Values from experiment

| composition | Pockels coefficient [pm/V], lab-measured |
|---|---|
| KNbO3 (orthorhombic (mm2), r42, unclamped) | 380 |
| LiNbO3 (at 633 nm, r13, clamped and unclamped equal, absolute value, congruent, doped 2 mol% ZrO2) | 6.4 |
| ZnS (P63mc, at 633 nm, wurtzite, r13, clamped) | 0.9 |
| NH4H2PO4 (r63) | 8.3 |
| LiIO3 (r41, clamped) | 1.4 |
| KNbO3 (at 633 nm, r33, unclamped) | 64 |
| LiNbO3 (at 780 nm, r13, congruent, as-grown, 298 K) | 11 |
| ZnO (P63mc, at 630 nm, wurtzite, r13, clamped, opposite sign to r33) | 1.4 |
| KNbO3 (at 633 nm, orthorhombic mm2, r51, unclamped) | 105 |
| GaAs (at 1000 nm, r41) | 1.2 |
| CdS (at 10600 nm, hexagonal, r13) | 2.5 |
| CdS (P63mc, at 1150 nm, wurtzite, r33) | 3.2 |
| KH2PO4 (at 633 nm, r63, unclamped) | -10 |
| Ba2NaNb5O15 (r42, clamped) | 79 |
| Pb0.92La0.08(Zr0.65Ti0.35)0.98O3 (film, r33, (100)-oriented film on SrTiO3) | 27 |
| LiNbO3 (at 633 nm, r33, used for 4.2 GHz) | 31 |
| CdS (at 630 nm, hexagonal, 6mm, r13, clamped, magnitude; sign opposite to r33) | 1.1 |
| LiTaO3 (at 633 nm, 3m, r51, clamped) | 20 |
| ZnO (P63mc, at 3390 nm, wurtzite, r33, clamped) | 1.9 |
| KH2AsO4 (r63) | 11 |
| LiTaO3 (at 633 nm, rc, unclamped) | 22 |
| Ba2NaNb5O15 (point group mm2, r13, clamped) | 7 |
| CdS (at 1150 nm, wurtzite, r42, unclamped) | 2 |
| CuBr (cubic -43m, r41, unclamped) | 0.85 |
| Sr0.61Ba0.39Nb2O6 (at 514 nm, tungsten bronze, r13 (printed as r113), 298 K) | 47 |
| ZnS (P63mc, at 633 nm, wurtzite, r33, clamped (high frequency)) | 1.8 |
| LiNbO3 (at 633 nm, trigonal 3m, r13, unclamped (low frequency)) | 10 |
| KNbO3 (at 633 nm, r51, low frequency, unclamped) | 105 |
| Bi12SiO20 (r41 = r52 = r63) | 5 |
| LiNbO3 (at 1064 nm, r22, unclamped (dc)) | 5.6 |
| InP (at 1060 nm, r41) | -1.3 |
| ZnS (at 3390 nm, hexagonal (6mm), r33, clamped) | 1.7 |